Experimental results

Experiments find that CeN (six-coordinate structure, for Ce-N) has a bond length of 2.5 Å.
Experiment gives KN3 (I4/mcm, for N-N) a bond length of 1.2 Å.
Experiment gives Ni3Sn (P63/mmc, Ni3Sn type, for Ni-Sn) a bond length of 2.6 Å.
Experiments find that TlBr (Pm-3m, CsCl structure, for Tl-Br) has a bond length of 3.4 Å.
Experiments find that Fe2Mo6S8 (P-1, triclinic, Fe pair on site 1, for Fe-Fe, 298 K) has a bond length of 2.5 Å.
Experiments find that Cs2Pt(CN)4Cl0.3 (spacing along Pt chain, for Pt-Pt) has a bond length of 2.9 Å.
Experiment gives KAlSi3O8 (C2/m, sanidine, average over disordered Al and Si tetrahedral sites, for Si-O) a bond length of 1.6 Å.
Experiment gives (H3O)2SO4 (C2/c, S(1)-O(3), for S-O, 83 K) a bond length of 1.5 Å.
Experiments find that InN (P63mc, wurtzite, mean of 4 bonds, for In-N) has a bond length of 2.1 Å.
Experiments find that KIrCl5NO(H2O) (Pnma, trans to NO, for Ir-Cl) has a bond length of 2.3 Å.
Experiment gives NbF5 (NbF5 type, monoclinic, bridging F, for Nb-F) a bond length of 2.1 Å.
Experiment gives YBa2Cu4O8 (Cmmm, Y-124, Cu1-O4 site pair, two equal bonds, for Cu-O) a bond length of 1.9 Å.
Experiment gives Ca2SiO4 (Pnma, olivine, mean Si-O distance, for Si-O, 297 K) a bond length of 1.6 Å.
Experiment gives HBO2 (β, mean over BO4 tetrahedra, for B-O) a bond length of 1.5 Å.
Experiment gives KBaFe2(PO4)3 (P213, powder, langbeinite type, P-O(2), for P-O, 4.2 K) a bond length of 1.5 Å.
Experiment gives NiWO4 (wolframite, four shorter bonds of distorted octahedron, for W-O) a bond length of 1.8 Å.